Measured properties

formula & method & Schottky barrier for electrons [eV] \\
\hline
CdTe (vacuum cleaved, with Au, 300 K) & experiment & 0.71 \\
SiC ((-1-210) face, 4H, n-type, not corrected for image-force lowering, with Mo) & experiment & 1.66 \\
GaN (with Pt) & experiment & 1.08 \\
CdTe (n-type; average where reported values spread, with Al, 300 K) & experiment & 0.76 \\
GaAs ((100) face, MBE c(4x4) surface, with Al) & experiment & 0.74 \\
GaAs (with Co2GaAs) & experiment & 0.74 \\
SiC (P63mc, (0001) face, 6H, n-type, Si-face, as-deposited contact, with Au) & experiment & 1.4 \\
CdTe (n-type, highest reported value, with Sb, 300 K) & experiment & 0.76 \\
Si (n-type Si, polycrystalline silicide, same on (111) and (100), with Ni2Si) & experiment & 0.66 \\
Ge ((100) face, n-type Ge, no interlayer, with NiGe) & experiment & 0.6 \\
GaAs (film, epitaxial contact, arsenic-rich MBE surface, with Al) & experiment & 0.55 \\
GaAs (n-type; average where reported values spread, with Sb, 300 K) & experiment & 0.86 \\
Ge (vacuum cleaved, with Al, 300 K) & experiment & 0.48 \\
ZnS (n-type, with Cu, 300 K) & experiment & 1.75 \\
Si (n-type, with Ir, 300 K) & experiment & 0.77 \\
GaAs (film, 4e+14 carriers per cm³, n-type, control diode shielded from stray electrons, with Ti) & experiment & 0.83 \\